Values from experiment

By experiment, one obtains for Os (polycrystal, 80 K) a thermal conductivity of 140 W/(m K). Measurements on Sb2Te3 (film, lattice part, solution-processed film, 423 K) yield a thermal conductivity of 0.573 W/(m K). By experiment, one obtains for W (solid) a thermal conductivity of 174 W/(m K). By experiment, one obtains for NaCl (373 K) a thermal conductivity of 4.23 W/(m K). Measurements on La (hexagonal, 298 K) yield a thermal conductivity of 13.5 W/(m K). By experiment, one obtains for SiC (298 K) a thermal conductivity of 430 W/(m K). Measurements on ZnSe (F-43m, 1000 K) yield a thermal conductivity of 5 W/(m K). Measurements on P (black phosphorus, thickness above 15 nm, along armchair) yield a thermal conductivity of 20 W/(m K).